YNiBC is a metallic conductor, and has no band gap.

Hf2InC is a metallic conductor, and has no band gap.